| composition | Curie temperature [°C], experimental |
|---|---|
| Fe (99.99% pure) | 768 |
| Y3Fe5O12 (polycrystal) | 275 |
| Sr0.806La0.236Fe11.902O19 (P63/mmc, ceramic, M-type) | 447 |
| Fe3Ge (P63/mmc, epsilon (D0_19)) | 382 |
| Fe0.737Si0.164Al0.099 | 500 |
| NiFe2O4 (Fd-3m, spinel, approximate) | 570 |
| Fe3O4 (Fd-3m, magnetite, in CO and CO2 atmosphere) | 575.25 |
| BaFe12O19 (magnetoplumbite) | 450 |
| Ba2FeMoO6 (ordered perovskite) | 64 |
| Li0.75Zn0.2Ti0.2V0.25Fe1.6O4 (Fd-3m, ceramic, spinel) | 421 |
| Ni50.4Mn27.9Ga21.7 | 103 |
| Li0.5Fe2.5O4 (spinel) | 680 |
| Mg1.0267Fe1.96Nb0.0133O4 (Fd-3m, ceramic, spinel, slowly cooled from 1200 C) | 367 |
| Mn0.48Zn0.52Fe2O4 (ceramic, spinel) | 100 |
| Fe1.3Ti0.7O3 (titanohematite, approximate, cation-ordered ferrimagnetic solid solution) | 20 |
| Fe7S8 (4C monoclinic pyrrhotite) | 325 |